[measured] Co (298 K): saturation magnetisation = 1.82 T